Measured properties

Experiment gives OsF6 (for Os, 297 K) an effective paramagnetic moment of 1.5 μB.
Experiment gives GdZnSi (P6/mmm, AlB2 type, for Gd) an effective paramagnetic moment of 7.94 μB.